Reported measurements

[experimental] TiB2 (293 to 1033 K): linear thermal expansion coefficient = 6.39 10⁻⁶/K